Values from experiment

Measurements on BaPtSi3 (I4mm, BaNiSn3 type, resistivity) yield a Debye temperature of 345 K. By experiment, one obtains for Sn (gray tin) a Debye temperature of 260 K. Measurements on Mo (from liquid-helium-range heat capacity, calorimetric) yield a Debye temperature of 450 K. By experiment, one obtains for KH2PO4 (elastic) a Debye temperature of 237 K. Measurements on Sn (gray) yield a Debye temperature of 260 K. By experiment, one obtains for Ta a Debye temperature of 225 K. Measurements on F2 (solid, for 0-15 K) yield a Debye temperature of 78 K. Measurements on Pb (diffraction, 78 to 293 K) yield a Debye temperature of 89 K.